{"formula": "CdTe (F-43m, at 27950 nm, zincblende, r41, unclamped)", "source": "measured", "Pockels coefficient [pm/V]": 5}
{"formula": "InP (F-43m, at 1500 nm, zincblende, r41, unclamped)", "source": "measured", "Pockels coefficient [pm/V]": -1.6}
{"formula": "LiNbO3 (r51 = r42, clamped)", "source": "measured", "Pockels coefficient [pm/V]": 28}
{"formula": "LiNbO3 (at 633 nm, r22, 298 K)", "source": "measured", "Pockels coefficient [pm/V]": 3.4}
{"formula": "ZnS (F-43m, at 3390 nm, sphalerite, r41, clamped)", "source": "measured", "Pockels coefficient [pm/V]": -1.4}
{"formula": "KTa0.52Nb0.48O3 (at 514 nm, perovskite, r13 (printed as r113), 298 K)", "source": "measured", "Pockels coefficient [pm/V]": 21}
{"formula": "Ba2NaNb5O15 (orthorhombic, r51)", "source": "measured", "Pockels coefficient [pm/V]": 90}
{"formula": "LiNbO3 (at 633 nm, r22, clamped, absolute value, congruent, 1.5 mol% ZrO2, 298 K)", "source": "measured", "Pockels coefficient [pm/V]": 3.5}
{"formula": "LiTaO3 (at 632.8 nm, r13, unclamped, stoichiometric)", "source": "measured", "Pockels coefficient [pm/V]": 10}
{"formula": "LiNbO3 (at 633 nm, r33, unclamped, recommended value)", "source": "measured", "Pockels coefficient [pm/V]": 32}
{"formula": "Pb0.92La0.08(Zr0.4Ti0.6)0.98O3 (ceramic, effective linear coefficient r_c, PLZT 8/40/60)", "source": "measured", "Pockels coefficient [pm/V]": 100}
{"formula": "KH2PO4 (longitudinal)", "source": "measured", "Pockels coefficient [pm/V]": 11}